- Fe2ErH2.7 (Fd-3m, α'): unit cell (measured) a = 7.69 Å